Values from experiment

## CaCO3 (P63/mmc, vaterite, for C-O)
Lab-measured results
bond length: 1.26 Å

## Ba0.985La0.01TiO3 (Ba-O1 bond, for Ba-O)
Lab-measured results
bond length: 2.828 Å

## NbC (Fm-3m, NaCl type, for Nb-C)
Lab-measured results
bond length: 2.23 Å

## MgPt(CN)4(H2O)4.5 (Pt-Pt spacing along chain, for Pt-Pt)
Lab-measured results
bond length: 3.36 Å

## CaMgSi2O6 (diopside, mean over SiO4 tetrahedron, for Si-O)
Lab-measured results
bond length: 1.635 Å

## Tl5Ti8Nb18Cl53O12 (mean within Nb6 cluster, for Nb-Nb)
Lab-measured results
bond length: 2.927 Å

## Cd2Mn3O8 (Mn5O8 type, average Cd-O distance, for Cd-O)
Lab-measured results
bond length: 2.35 Å

## Ta (Im-3m, bcc, listed as atomic diameter, for Ta-Ta)
Lab-measured results
bond length: 2.859 Å

## GeTe (R3m, rhombohedral, short bonds of 3+3 coordination, for Ge-Te)
Lab-measured results
bond length: 2.84 Å

## K (Im-3m, bcc, for K-K, 78 K)
Lab-measured results
bond length: 4.544 Å

## Eu3SiO5 (Sr3SiO5 type, mean around non-silicate oxygen, 6-coordinated by Eu, for Eu-O)
Lab-measured results
bond length: 2.58 Å

## LaMnO3 (orthorhombic perovskite, longest of three Mn-O distances, Jahn-Teller distorted, for Mn-O)
Lab-measured results
bond length: 2.19 Å

## (NH4)2Cd(H2O)6(SO4)2 (to water oxygen, 2 bonds, for Cd-O)
Lab-measured results
bond length: 2.24 Å

## SrPt2Si2 (I4/mmm, ThCr2Si2 type, for Pt-Si)
Lab-measured results
bond length: 2.44 Å

## Al7Te10 (Al(II)-Al(II) bond linking double barrelane units, for Al-Al)
Lab-measured results
bond length: 2.6 Å

## Ga2Se3 (sphalerite type, for Ga-Se)
Lab-measured results
bond length: 2.34 Å